[experimental] Sn (4d5/2, for Sn): core-level binding energy = 23.68 eV